{"formula": "GaAs (F-43m, zincblende, referred to 0 K, elastic, 0 K)", "source": "experimental", "Debye temperature [K]": 345}
{"formula": "Mg (elastic)", "source": "experimental", "Debye temperature [K]": 363}
{"formula": "Al (fit to whole heat capacity curve, calorimetric)", "source": "experimental", "Debye temperature [K]": 398}
{"formula": "MnO (elastic, 500 K)", "source": "experimental", "Debye temperature [K]": 519}
{"formula": "Cr (approximate value)", "source": "experimental", "Debye temperature [K]": 490}
{"formula": "FeS2 (cubic, calorimetric)", "source": "experimental", "Debye temperature [K]": 645}
{"formula": "Sr (Fm-3m, fcc)", "source": "experimental", "Debye temperature [K]": 147}
{"formula": "Cd (non-cubic crystal, approximate average value, calorimetric)", "source": "experimental", "Debye temperature [K]": 155}
{"formula": "Al2Au (from 197Au recoil-free fraction)", "source": "experimental", "Debye temperature [K]": 192}
{"formula": "Zn3P2 (tetragonal, 160 K)", "source": "experimental", "Debye temperature [K]": 369}
{"formula": "SrPd2Sb2 (P4/nmm, polycrystal, CaBe2Ge2 type, low-temperature superconducting phase (LSP), calorimetric)", "source": "experimental", "Debye temperature [K]": 108}
{"formula": "Ti (α, hcp)", "source": "experimental", "Debye temperature [K]": 430}
{"formula": "Cr (Im-3m, bcc, from specific heat between θ/2 and θ, calorimetric)", "source": "experimental", "Debye temperature [K]": 480}
{"formula": "PbTe (Fm-3m, rock-salt)", "source": "experimental", "Debye temperature [K]": 136}
{"formula": "Na (Im-3m, bcc)", "source": "experimental", "Debye temperature [K]": 150}
{"formula": "SiO2 (amorphous, vitreous, extrapolated to 0 K, calorimetric)", "source": "experimental", "Debye temperature [K]": 375}
{"formula": "Ag (from specific heat between 1/2 and 3/4 of the Debye temperature, calorimetric)", "source": "experimental", "Debye temperature [K]": 220}
{"formula": "NaCl (from heat capacity at T near half the Debye temperature, calorimetric)", "source": "experimental", "Debye temperature [K]": 275}
{"formula": "Nb0.16Zr0.64B2 (P6/mmm, polycrystal, AlB2 type, arc-melted, not annealed, calorimetric)", "source": "experimental", "Debye temperature [K]": 920}
{"formula": "YNi4.5Al0.5 (polycrystal, Haucke compound, calorimetric)", "source": "experimental", "Debye temperature [K]": 451}
{"formula": "Fe (from room-temperature mean sound velocity, elastic)", "source": "experimental", "Debye temperature [K]": 474}
{"formula": "Si (low-temperature limit, calorimetric)", "source": "experimental", "Debye temperature [K]": 645}
{"formula": "CdO (Fm-3m, NaCl structure, divalent-ion scattering factors, diffraction)", "source": "experimental", "Debye temperature [K]": 255}
{"formula": "MnB (calorimetric)", "source": "experimental", "Debye temperature [K]": 356}